Task: give the experimental result for NiAl (Pm-3m, B2).
Answer: density 5.98 g/cm³

Task: give the experimental result for MgCO3 (magnesite, 298 K).
Answer: density 3.1 g/cm³

Q: What density has been measured for (NH4)2PtBr6 (cubic, 298 K)?
A: 4.265 g/cm³.

Q: What density has been measured for Na2MoO4(H2O)2 (Pbca)?
A: 2.551 g/cm³.